Laboratory data

| compound | superconducting temperature [K], measured |
|---|---|
| La3In (Cu3Au type) | 10.4 |